- BeBr2 (298 K): heat capacity (lab-measured) 69 J/(mol K)
- NiS (298.15 K): heat capacity (lab-measured) 47 J/(mol K)
- NaCl (298 K): heat capacity (lab-measured) 50 J/(mol K)
- InAs (300 K): heat capacity (lab-measured) 51 J/(mol K)
- Fe2SiO4 (Fd-3m, γ, spinel, from fitted heat capacity equation, 298 K): heat capacity (lab-measured) 130 J/(mol K)
- Li (291 K): heat capacity (lab-measured) 23 J/(mol K)
- CaCO3 (273 K): heat capacity (lab-measured) 76 J/(mol K)
- AlN: heat capacity (lab-measured) 29 J/(mol K)
- V (mean over 0 to 100 C, 273 to 373 K): heat capacity (lab-measured) 26 J/(mol K)
- NH4Br (solid, 273 K): heat capacity (lab-measured) 94 J/(mol K)
- Ni (Fm-3m, fcc, 298 K): heat capacity (lab-measured) 26 J/(mol K)
- Be (P63/mmc, hcp, 298 K): heat capacity (lab-measured) 16 J/(mol K)
- Na2SO4 (Fddd, thenardite, 298 K): heat capacity (lab-measured) 128 J/(mol K)
- Mo (293 K): heat capacity (lab-measured) 24 J/(mol K)
- Ni (mean over 0-100 C, 273 to 373 K): heat capacity (lab-measured) 25 J/(mol K)
- Er (P63/mmc, A3 (hcp), 298 K): heat capacity (lab-measured) 28 J/(mol K)